Measured properties

AgI (experimental atomization energy per formula unit) | measured | cohesive energy 108 kcal/mol
Li (heat of vaporization to atoms) | measured | cohesive energy 37 kcal/mol
KBr (six-coordinate structure) | measured | cohesive energy 142 kcal/mol
Ag (standard sublimation enthalpy) | measured | cohesive energy 67 kcal/mol
Nd (heat of atomization at 298 K, 298 K) | measured | cohesive energy 77 kcal/mol
Rh (heat of vaporization to atoms) | measured | cohesive energy 138 kcal/mol
Nb (enthalpy of atomisation at 298 K, 298 K) | measured | cohesive energy 172 kcal/mol
W (298 K) | measured | cohesive energy 201 kcal/mol
Nb (enthalpy of atomisation at 298 K, 298.15 K) | measured | cohesive energy 175 kcal/mol
Ge (heat of atomization, 300 K) | measured | cohesive energy 90 kcal/mol
V (sublimation enthalpy at 25 C, 298 K) | measured | cohesive energy 122 kcal/mol
Sc (enthalpy of formation of gaseous atoms at 298 K, 298 K) | measured | cohesive energy 90 kcal/mol
Nb (Im-3m, A2, heat of sublimation at 298 K, 298 K) | measured | cohesive energy 172 kcal/mol
Ga (heat of atomization from standard state, 298 K) | measured | cohesive energy 66 kcal/mol
Cr (enthalpy of atomisation at 298 K, 298 K) | measured | cohesive energy 95 kcal/mol
K (bcc, sublimation enthalpy) | measured | cohesive energy 22 kcal/mol